Laboratory data

- Ho2OsB6 (powder, Y2ReB6 type): unit cell (experimental) a = 9.12 Å, b = 11.49 Å, c = 3.63 Å
- Y3FeB7 (Y3FeB7 type, 298 K): unit cell (experimental) b = 15.64 Å
- NpF3 (LaF3 type): unit cell (experimental) a = 7.13 Å, c = 7.29 Å
- Pb2O5 (orthorhombic): unit cell (experimental) a = 16.33 Å, b = 8.14 Å, c = 5.26 Å
- Pu (α, 297 K): unit cell (experimental) b = 4.82 Å
- BaSnO3 (Pm-3m, cubic perovskite): unit cell (experimental) a = 4.12 Å
- HgBa2Ca2Cu3O8 (P4/mmm, powder, Hg-1223): unit cell (experimental) a = 3.85 Å, c = 15.83 Å
- CO2 (Pa-3, cubic, CO2 type, 83 K): unit cell (experimental) a = 5.58 Å
- Cs3H(SeO4)2 (R-3m, phase I, 470 K): unit cell (experimental) a = 6.43 Å, c = 23.45 Å
- Mg2VO4 (Fd-3m): unit cell (experimental) a = 8.4 Å
- Tm2O2S (P-3m1, La2O3 type): unit cell (experimental) a = 3.75 Å, c = 6.54 Å
- SrAl3(OH)6(PO4)(SO4) (R-3m, svanbergite): unit cell (experimental) a = 6.99 Å, c = 16.57 Å
- Na2IrF6 (powder, hexagonal): unit cell (experimental) a = 9.34 Å, c = 5.14 Å
- CaMgAsO4F (tilasite): unit cell (experimental) a = 7.55 Å, b = 8.95 Å, c = 6.7 Å
- Fe1.068Te (P4/nmm, tetragonal, 80 K): unit cell (experimental) a = 3.81 Å, c = 6.25 Å
- KRuO4 (I41/a, scheelite type): unit cell (experimental) a = 5.61 Å, c = 12.99 Å